- PdO (P42/mmc, tetragonal, cooperite (PdS) type): unit cell (experimental) a = 3.04 Å, c = 5.34 Å